Reported measurements

| compound | ferroelectric Curie temperature [K], lab-measured |
|---|---|
| KTa0.667Nb0.333O3 (highest of three listed transitions) | 241 |
| Bi0.7Pb0.3Fe0.7Ti0.3O3 (morphotropic phase boundary, composition approximate) | 933 |
| PbSc0.5Ta0.5O3 (perovskite, first-order lock-in transition from incommensurate phase) | 299 |
| Ba0.5Sr0.5TiO3 (bulk) | 248 |
| Ba5HoTi3V7O30 (polycrystal, at 100 kHz) | 500 |
| KTa0.97Nb0.03O3 | 37 |
| BiFeO3 (R3c, rhombohedral perovskite) | 1040 |
| BaTiO3 (polished crystal, whole crystal becomes ferroelectric, after long anneal in paraelectric phase) | 404 |